Values from experiment

composition	unit cell (measured)
Dy (α′, orthorhombic, phase stable below 86 K)	a = 3.595 Å, b = 6.184 Å, c = 5.678 Å
Y2Ni7 (R-3m, Gd2Co7 type)	a = 4.947 Å, c = 36.26 Å
Zn5.5Ca2.5(AlO2)16(PO2)16(H3O2)16(H2O)32 (kehoeite)	a = 13.7 Å
Mo0.3Tc0.7 (σ, annealed)	a = 9.509 Å, c = 4.945 Å
La3Ru4Al12 (P63/mmc, powder, Gd3Ru4Al12 type)	a = 8.925 Å, c = 9.701 Å
PuAl2 (Fd-3m, MgCu2 type, Al-rich limit)	a = 7.848 Å
EuNiGe (P21/b setting, unique axis c)	a = 6.996 Å, b = 7.581 Å, c = 6.187 Å
FeAsS (arsenopyrite)	a = 5.76 Å, b = 5.69 Å, c = 5.785 Å